Values from experiment

KBr (low-temperature value where available) | experimental | static permittivity 4.52
TiO2 (at 100 kHz, along c, 298 K) | experimental | static permittivity 170